Values from experiment

When SiO2 (low quartz, orientation average, 773 K) is measured, the thermal conductivity is 3.5 W/(m K).
Researchers measured Ge (235 K) and found that its thermal conductivity is 83 W/(m K).
When MgAl2O4 (approximate value, 298 K) is measured, the thermal conductivity is 25 W/(m K).
When Tl2GeTe5 (lattice part, approximate) is measured, the thermal conductivity is 0.5 W/(m K).